- Ge (Fd-3m, diamond, to beta-tin, on pressure increase, 298 K): transition pressure (measured) 10.6 GPa